[experimental] Dy (basal plane spiral): Néel temperature = 176 K
[experimental] FeO (Fm-3m, NaCl structure, sample is slightly iron-deficient): Néel temperature = 198 K
[experimental] CeIn3 (bulk): Néel temperature = 10 K
[experimental] FeOOH (Cmcm, lepidocrocite (γ)): Néel temperature = 50 K
[experimental] CrN: Néel temperature = 286 K
[experimental] UPt3 (P63/mmc, MgCd3 type): Néel temperature = 5 K
[experimental] NdNi2Si2: Néel temperature = 6.2 K
[experimental] MnGa2O4 (cubic spinel): Néel temperature = 33 K
[experimental] FeS (cubic, orthorhombic below the Néel temperature): Néel temperature = 238 K
[experimental] GdCoO3 (Pnma, Gd sublattice): Néel temperature = 2.9 K
[experimental] Nd (double hcp (α), listed as ordinary): Néel temperature = 8 K
[experimental] GdCu2Si2: Néel temperature = 12 K
[experimental] NpRh2Sn (Pnma, polycrystal, Fe3C type): Néel temperature = 34 K
[experimental] Ca2Fe2O5: Néel temperature = 730 K
[experimental] PbVO3 (ceramic): Néel temperature = 45 K
[experimental] Fe2O3 (R-3c, hematite (alpha, corundum structure)): Néel temperature = 960 K
[experimental] MnF2 (tetragonal, uniaxial antiferromagnet): Néel temperature = 67 K
[experimental] BiNiO3 (onset of weak spin-canted moment): Néel temperature = 300 K
[experimental] Gd3Ni: Néel temperature = 100 K
[experimental] Fe0.6Zn0.4F2 (substrate with Fe overlayer): Néel temperature = 47 K
[experimental] CaFe3Si2O8(OH) (ilvaite): Néel temperature = 116 K
[experimental] La2CuO4 (sample with low ordered moment, 0.3 muB): Néel temperature = 185 K
[experimental] MnSe: Néel temperature = 153 K
[experimental] CsO2 (CaC2 type): Néel temperature = 10 K
[experimental] CePt2 (Fd-3m, MgCu2 type): Néel temperature = 1.5 K
[experimental] K0.8Fe1.6Se2 (approximate value): Néel temperature = 550 K
[experimental] Er2Mn2O7 (P2/m, polycrystal, monoclinic, zero field): Néel temperature = 1.9 K
[experimental] LiUN2 (R-3m, α-NaFeO2 type): Néel temperature = 120 K
[experimental] ZnFe2O4 (Fd-3m, normal spinel, bulk): Néel temperature = 10 K
[experimental] K2Fe(Cl0.7Br0.3)5(H2O): Néel temperature = 15 K
[experimental] KFeF4 (crystalline): Néel temperature = 142 K
[experimental] Na2FeAlF7: Néel temperature = 19 K